{"formula": "LiNbO3 (at 633 nm, r33, clamped and unclamped equal, absolute value, congruent, doped 2.5 mol% ZrO2)", "source": "experimental", "Pockels coefficient [pm/V]": 28}
{"formula": "CuCl (at 633 nm, zincblende, r41, unclamped)", "source": "experimental", "Pockels coefficient [pm/V]": 3.6}